Co3B has no band gap: it is a metal.

Mo2NiB2 has a band gap of 0 eV. It is a metal.